compound, source, Néel temperature [K]
K2ReCl6 (Fm-3m), experimental, 12
"NpFe2Si2 (I4/mmm, ThCr2Si2 type)", experimental, 87
CeFeAsO (rare-earth sublattice ordering), experimental, 4
"PuGa3 (P63/mmc, hexagonal, Ni3Sn type)", experimental, 25